| composition | thermal conductivity [W/(m K)], measured |
|---|---|
| KH2PO4 (250 K) | 2 |
| MoAlB (ceramic, hot-pressed, up to 96.7% dense) | 29.21 |
| FeSi2 (polycrystal, 1000 K) | 3.7 |
| LiYF4 (I41/a, scheelite, undoped, along a) | 5.3 |